CuCrSnSe4 has a 0.5 eV forbidden gap. The accepted value for the forbidden gap of SnS2 is about 2.2 eV.